Experiments find that Al (along [111]) has a Young's modulus of 75.54 GPa.

Experiment gives SiC (ceramic, sintered, typical value) a Young's modulus of 390 GPa.